Reported measurements

compound	unit cell (lab-measured)
Tb2SnS5 (orthorhombic)	a = 7.717 Å, b = 11.246 Å, c = 3.806 Å
NbSe3 (monoclinic, high-pressure form, prepared at 2 GPa and 700 C)	a = 10.02 Å, b = 3.47 Å, c = 15.63 Å
HoAu2 (I4/mmm, MoSi2 type)	a = 3.677 Å, c = 8.94 Å
Ba2FeReO6 (cubic double perovskite)	a = 8.05 Å
MgNB9 (trigonal)	a = 5.496 Å, c = 20.087 Å
SrTl (Pm-3m, CsCl type)	a = 4.024 Å
YVO4 (I41/amd, zircon type)	a = 7.118 Å, c = 6.289 Å
InFeZn2O5 (P63/mmc, (1,2)-type)	a = 3.309 Å, c = 22.57 Å
Ce3Al (hexagonal)	a = 7.04 Å, c = 5.45 Å
Al6Si2O13 (mullite (3:2))	a = 7.553 Å, b = 7.686 Å, c = 2.886 Å
K3Sc(PO4)2 (P-3m1, glaserite type)	a = 5.43 Å, c = 7.629 Å
Cu0.5Fe1.25Sn1.25S4 (Fd-3m, spinel)	a = 10.35 Å
Rh3Pb2S2 (rhombohedral)	c = 13.8 Å
Os2Si3 (tetragonal)	a = 5.57 Å
Er (P63/mmc, hcp)	a = 3.55 Å, c = 5.59 Å
ZnMn2O4 (tetragonally distorted spinel)	a = 8.077 Å
AgGaGe4Se10 (orthorhombic γ-phase)	c = 7.138 Å
YBa2Cu3O7	a = 3.818 Å, b = 3.891 Å, c = 11.677 Å
SrCO3 (strontianite (aragonite type))	c = 6.022 Å
LaSrCuO4 (I4/mmm, K2NiF4 type)	a = 3.765 Å, c = 13.27 Å
PrGa2 (P6/mmm, AlB2 type)	c = 4.298 Å
Ag2ZnSnS4 (tetragonal)	c = 10.782 Å
PbFe2(VO4OH)2 (mounanaite)	a = 5.55 Å, b = 7.66 Å, c = 5.56 Å
GdInAu (P-62m, powder, Fe2P type)	a = 7.7 Å
Hg3Te2Cl2 (cubic)	a = 9.33 Å
Fe (Im-3m, powder, α, in multiphase product, ammonia at 450 C)	a = 2.865 Å
MnPd (P4/mmm, L1_0)	a = 4.07 Å, c = 3.59 Å
SiO2 (hexagonal)	a = 4.91 Å, c = 5.394 Å
Cs2Te2O5	a = 12.102 Å, b = 12.092 Å, c = 10.76 Å
MoAlP (hexagonal)	a = 4.757 Å
LiSrAl3N4 (triclinic, Eu2+-doped)	a = 5.846 Å, b = 7.479 Å, c = 9.92 Å
Ce2Rh3Ge5 (U2Co3Si5 type)	a = 10.097 Å, b = 12.09 Å, c = 5.987 Å